As measured, Ta (bcc, mean of literature values, for Ta) is found to have an activation energy of diffusion of 4.1 eV.
LiNbO3 (effective, proton exchange in benzoic acid, for H, along a) was studied experimentally, and its activation energy of diffusion equals 0.871 eV.
As measured, Cu (fcc, dilute limit, for D) is found to have an activation energy of diffusion of 0.38 eV.
As measured, CdTe (Cd pressure of congruent sublimation, for In, 873 to 1173 K) is found to have an activation energy of diffusion of 1.1 eV.
Ti (He-implanted thin foil, low He concentration, for He) was studied experimentally, and its activation energy of diffusion equals 0.92 eV.
GaAs (for Li, 523 to 773 K) was studied experimentally, and its activation energy of diffusion equals 1 eV.
As measured, NaAlSi3O8 (plagioclase, in air, for Li, along perpendicular to [010]) is found to have an activation energy of diffusion of 1.5132 eV.
As measured, (ZrO2)0.89(Y2O3)0.11 (cubic fluorite, activation enthalpy, yttria-stabilized zirconia, for Y) is found to have an activation energy of diffusion of 4.6 eV.
As measured, Ni (volume self-diffusion, for Ni) is found to have an activation energy of diffusion of 2.8187 eV.
As measured, SiO2 (amorphous, film, for As) is found to have an activation energy of diffusion of 4.9 eV.
As measured, Ni0.729Sb0.271 (Fm-3m, β, DO3 (Fe3Si type), for Ni, 873 to 1273 K) is found to have an activation energy of diffusion of 0.642 eV.
Zr0.85Ca0.15O1.85 (for O) was studied experimentally, and its activation energy of diffusion equals 1.22 eV.
Si (migration energy of interstitial metal, for Pd) was studied experimentally, and its activation energy of diffusion equals 0.22 eV.
As measured, ZnS (P63mc, wurtzite, for Zn, 1213 to 1303 K) is found to have an activation energy of diffusion of 3.25 eV.
Cu (at 0.49-0.72 of melting point, for Au) was studied experimentally, and its activation energy of diffusion equals 1.98 eV.
As measured, Si (intrinsic, for Sn) is found to have an activation energy of diffusion of 4.25 eV.
Mg2SiO4 (MgSiO3 buffered, for Mg, along [100], 1373 to 1623 K) was studied experimentally, and its activation energy of diffusion equals 4.52 eV.
Cu (for Cu) was studied experimentally, and its activation energy of diffusion equals 2.07 eV.
Li0.5Na0.5Al11O17 (β-alumina, nominal 50% Li exchange, ideal formula, for Na, 400 to 700 K) was studied experimentally, and its activation energy of diffusion equals 0.25 eV.
As measured, Si (neutral vacancy term, for As) is found to have an activation energy of diffusion of 3.44 eV.
Fe (Fm-3m, γ, fcc, for Fe) was studied experimentally, and its activation energy of diffusion equals 2.9488 eV.
As measured, Fe (bcc, activation enthalpy of Snoek relaxation, interstitial solute jumps, for C) is found to have an activation energy of diffusion of 0.8 eV.
As measured, Mo (bcc, mean of literature values, for Mo) is found to have an activation energy of diffusion of 4.4 eV.
NiAl2O4 (Fd-3m, spinel, 65Ni tracer, for Ni) was studied experimentally, and its activation energy of diffusion equals 2.39 eV.
As measured, CdS (for In, along c, 923 to 1203 K) is found to have an activation energy of diffusion of 2.3 eV.
As measured, PbSe (tracer, at minimum total pressure composition, for Se, 623 to 1123 K) is found to have an activation energy of diffusion of 0.63 eV.
As measured, Pd (low H concentration, for H) is found to have an activation energy of diffusion of 0.23 eV.
As measured, LiF (for Li, 833 to 1043 K) is found to have an activation energy of diffusion of 1.81 eV.
As measured, LiAgSO4 (bcc, for Ag) is found to have an activation energy of diffusion of 0.52 eV.
ZrO2 (P21/c, monoclinic, for O) was studied experimentally, and its activation energy of diffusion equals 2.3 eV.
Pb (for Pb, 447 to 595.6 K) was studied experimentally, and its activation energy of diffusion equals 1.0498 eV.
Fe (bcc, mean of literature values, for N) was studied experimentally, and its activation energy of diffusion equals 0.8 eV.